Experiments find that GaP (cubic -43m, constant stress (free)) has a static permittivity of 11.1. Experiments find that Si (wafer substrate) has a static permittivity of 11.9. Experiments find that SrTiO3 (cubic perovskite, approximate, 298 K) has a static permittivity of 250. Experiment gives Al2O3 (ceramic, 99.5% Al2O3, dense, at 10 MHz, 773 K) a static permittivity of 10.2. Experiment gives BaTiO3 (ceramic, poled, along poling axis, unclamped) a static permittivity of 1700. Experiment gives BaSO4 (barite, along c) a static permittivity of 7.6. Experiment gives Nd2BaZn0.8Cu0.2O5 (ceramic, microwave frequency) a static permittivity of 20.7. Experiment gives C60 a static permittivity of 4.4. Experiments find that LiTaO3 (unclamped, along c) has a static permittivity of 49. Experiments find that RbF has a static permittivity of 6.5. Experiment gives BaTiO3 (ceramic, BaTiO3-based transducer ceramic, poled) a static permittivity of 1700. Experiment gives ZnSe (F-43m, zincblende) a static permittivity of 8. Experiments find that BaTiO3 (ceramic, tetragonal, 298 K) has a static permittivity of 1800. Experiments find that ZnS (P63mc, wurtzite) has a static permittivity of 8.2. Experiments find that K0.5Na0.5NbO3 (at 10 kHz) has a static permittivity of 522. Experiment gives Ba4.5La9Ti18O54 (ceramic, at microwave frequency, hot-pressed) a static permittivity of 110.